Measured properties

- NdMn2O5 (Pbam): magnetic order (measured) antiferromagnetic
- RbMnFe(CN)6 (powder, low-temperature tetragonal): magnetic order (measured) ferromagnetic
- BaCoO2.85 (2H layered hexagonal): magnetic order (measured) antiferromagnetic
- Na5Co3F14: magnetic order (measured) ferrimagnetic
- MnCr (bcc, chemically disordered alloy): magnetic order (measured) antiferromagnetic
- Fe2O3 (hematite (alpha)): magnetic order (measured) antiferromagnetic
- CaCoO3 (Pnma, orthorhombic perovskite): magnetic order (measured) antiferromagnetic
- BiCr0.6Ga0.4O3 (R3c, R3c perovskite, with weak ferromagnetism): magnetic order (measured) antiferromagnetic
- TmCuSi (P63/mmc, Ni2In type): magnetic order (measured) ferromagnetic
- CePt: magnetic order (measured) ferromagnetic
- UCuSn (P63/mmc, CaIn2 type): magnetic order (measured) antiferromagnetic
- YbPtBi (F-43m, half-Heusler): magnetic order (measured) antiferromagnetic
- DyCu2Ge2: magnetic order (measured) antiferromagnetic
- Ir0.49Mn0.51 (P4/mmm, tetragonal): magnetic order (measured) antiferromagnetic
- MnSe (cubic): magnetic order (measured) antiferromagnetic
- Dy (below 90 K): magnetic order (measured) ferromagnetic